Experimental results

Experiment gives Pd77.5Ag6Si16.5 (amorphous) a bulk modulus of 164 GPa.